Experimental results

## W (Im-3m, bcc, for N)
Lab-measured results
diffusion prefactor D0: 0.0024 cm²/s

## Fe (Fm-3m, γ, for Fe, 1304 to 1593 K)
Lab-measured results
diffusion prefactor D0: 1.1 cm²/s

## Si (intrinsic Si, singly positive vacancy component, for B)
Lab-measured results
diffusion prefactor D0: 0.76 cm²/s

## AgAl11O17 (β-alumina, for Ag, in the basal plane, 473 to 673 K)
Lab-measured results
diffusion prefactor D0: 0.00016 cm²/s

## Fe0.973Mn0.0152Si0.0119 (polycrystal, for Nb, 1354 to 1474 K)
Lab-measured results
diffusion prefactor D0: 1.4 cm²/s

## Cr0.477Ni0.523 (polycrystal, for Cr, 1223 to 1473 K)
Lab-measured results
diffusion prefactor D0: 2.6 cm²/s

## Fe0.859Si0.141 (for Fe, 1173 to 1373 K)
Lab-measured results
diffusion prefactor D0: 1.4 cm²/s

## Co0.5Ni0.5 (polycrystal, for Fe, 1273 to 1523 K)
Lab-measured results
diffusion prefactor D0: 125 cm²/s